Reported measurements

In the laboratory, Xe (solid, 4 K) shows a density of 3.78 g/cm³.